composition, source, density [g/cm³]
"Ni5Si2 (P321, hexagonal)", experimental, 7.58
Na2Mg(SO4)2(H2O)4 (astrakhanite), experimental, 2.23
Na2CrO4(H2O)10 (monoclinic), experimental, 1.48
"SiO2 (tridymite, specific gravity of natural mineral)", experimental, 2.26
"Ce (Fm-3m, γ, fcc)", experimental, 6.77
"Mn2Cl(OH)3 (Pnma, kempite, approximate)", experimental, 2.94
Te6Cl2O11 (Cmcm), experimental, 5.52
"KBr (Fm-3m, NaCl structure, 77 K)", experimental, 2.819
(ZrO2)0.8837(Gd2O3)0.1163, experimental, 6.5413
"NaAlSi2O6(H2O) (Ia-3d, analcime)", experimental, 2.26
"Se (monoclinic, 298 K)", experimental, 4.5
"Hg3S2Cl2 (γ (kenhsuite), orthorhombic, metastable phase, from X-ray cell)", experimental, 6.87
Zr2Al3 (X-ray density), experimental, 4.7
"KAlSi2O6 (leucite, printed as specific gravity)", experimental, 2.48
"PuSi2 (I41/amd, α, tetragonal, C_c (ThSi2 type), calculated from lattice constants)", experimental, 9.08
HgTeO3, experimental, 7.66